## La3S4
Experimental results
superconducting temperature: 8.2 K

## Nb3Ga (Pm-3n, A15, near ideal stoichiometry)
Experimental results
superconducting temperature: 20.3 K

## TiC (Fm-3m, NaCl type)
Experimental results
superconducting temperature: 1.15 K

## TlBa2Ca3Cu4O11 (powder, Tl-1234, nominal formula)
Experimental results
superconducting temperature: 114 K